Measurements on Mg2SiO4 (forsterite (olivine), 298 K) yield an elastic constant C55 of 81 GPa.
Measurements on KAl3Si3O10(OH)2 (muscovite, 298 K) yield an elastic constant C55 of 18 GPa.
Measurements on Co2SiO4 (700 K) yield an elastic constant C55 of 60 GPa.
Measurements on KAlSi3O8 (monoclinic, unique axis along z) yield an elastic constant C55 of 36 GPa.
Measurements on Mg0.85Fe0.15SiO3 (orthopyroxene, orthopyroxene, 85% enstatite) yield an elastic constant C55 of 76 GPa.
Measurements on Gd (hexagonal, 298 K) yield an elastic constant C55 of 21 GPa.
Measurements on SrCO3 (strontianite (aragonite type), 298 K) yield an elastic constant C55 of 28 GPa.
Measurements on Mg2SiO4 (forsterite, 298 K) yield an elastic constant C55 of 81 GPa.
Measurements on Ca0.591Na0.409Mg0.591Al0.409Si2O6 (omphacite, hydrous, about 710 ppm water) yield an elastic constant C55 of 71 GPa.
Measurements on Hf (hexagonal, 298 K) yield an elastic constant C55 of 56 GPa.